Measured properties

FeSiO3 (at 589 nm, orthoferrosilite, single listed index) by measurement -> refractive index 1.79
CaAl2Si2O8 (at 589 nm, anorthite, greatest principal value) by measurement -> refractive index 1.59
CaTiSiO5 (C2/c, at 589 nm, sphene (titanite), middle principal value) by measurement -> refractive index 1.907
Fe2(CO3)(OH)2 (P21/c, at 589 nm, chukanovite, least principal value) by measurement -> refractive index 1.673
CaMnSiO4 (Pnma, at 589 nm, glaucochroite, olivine type, synthetic, middle principal value) by measurement -> refractive index 1.723
FeCr2O4 (Fd-3m, at 589 nm, spinel) by measurement -> refractive index 2.12
KAl3Si3O10(OH)2 (at 589 nm, muscovite, middle principal value) by measurement -> refractive index 1.602
ZnO (P63mc, at 546 nm, zincite, in the basal plane) by measurement -> refractive index 2.032
GaAs (infrared) by measurement -> refractive index 3.4
SiO2 (at 589 nm, low (α) tridymite, mean over directions) by measurement -> refractive index 1.47
Zn2(AsO4)(OH) (Pnnm, at 589 nm, adamite, natural, Mapimi, least principal value) by measurement -> refractive index 1.722
Cu(UO2)2(AsO4)2(H2O)8 (at 589 nm, metazeunerite, water content given as 5-8 H2O, in the basal plane) by measurement -> refractive index 1.647
ZnO (n_infinity, electronic long-wavelength limit, in the basal plane) by measurement -> refractive index 1.922
Mg(OH)2 (at 589 nm, brucite) by measurement -> refractive index 1.57
NaAlSi3O8 (at 589 nm, albite, least principal value, 298 K) by measurement -> refractive index 1.525
PbO (P4/nmm, at 671 nm, litharge, lithium line, along c) by measurement -> refractive index 2.535
GaN (cubic, extrapolated to infinite wavelength) by measurement -> refractive index 2.312
Be3Al2Si6O18 (at 589 nm, beryl (emerald), mean of the indices, natural gem, Cr-coloured) by measurement -> refractive index 1.57
K3Li2Nb5O15 (film, at 632.8 nm, single-crystal sputtered film) by measurement -> refractive index 2.277
CsHo(SO4)2(H2O)4 (P21/c, at 435 nm, middle principal value) by measurement -> refractive index 1.552
(NH4)5Fe3(SO4)6O(H2O)7 (P-1, at 589 nm, carlsonite, greatest principal value) by measurement -> refractive index 1.591
CsBr (at 589 nm, coordination number 8) by measurement -> refractive index 1.698
CsBr (Pm-3m, at 486 nm, β, CsCl type) by measurement -> refractive index 1.7126
BaCO3 (Pnma, at 589 nm, witherite, aragonite type, vibration along c, least principal value) by measurement -> refractive index 1.529
Rb2Mn(SO4)2(H2O)6 (at 535 nm, least principal value, 298 K) by measurement -> refractive index 1.4791
Sb2Se3 (amorphous, at 633 nm) by measurement -> refractive index 4.013
Cr2O3 (hexagonal) by measurement -> refractive index 2.55
SiO1.9 (amorphous, film, plasma CVD at 200 C, contains H) by measurement -> refractive index 1.47
MgO (approximate) by measurement -> refractive index 1.7
Sr0.65Ba0.35Nb2O6 (at 633 nm, in the basal plane) by measurement -> refractive index 2.314
RbAuBr4 (at 589 nm, middle principal value) by measurement -> refractive index 2.02
Al2Be2(SiO4)2(OH)2 (P21/c, at 589 nm, euclase, least principal value) by measurement -> refractive index 1.652